Measured properties

By experiment, one obtains for Sc2Ho3S7 (monoclinic Y5S7 type) a unit cell of a = 12.33 Å, b = 3.72 Å, c = 11.28 Å.

Measurements on Pb5Sb4S11 (boulangerite) yield a unit cell of a = 21.52 Å, b = 23.46 Å, c = 8.07 Å.